Measured properties

According to lab measurements, LiNaCaTh(Si8O20) (cubic, 298 to 1173 K) has a linear thermal expansion coefficient of 5.2 10⁻⁶/K.
In the laboratory, Ca2Al2FeSi3O12(OH) (epidote, along b, 298 K) shows a linear thermal expansion coefficient of 8.6 10⁻⁶/K.
According to lab measurements, NaBi(MoO4)2 (I41/a, scheelite type, along c, 293 K) has a linear thermal expansion coefficient of 22 10⁻⁶/K.
According to lab measurements, YAlO3 (perovskite, along c) has a linear thermal expansion coefficient of 9.5 10⁻⁶/K.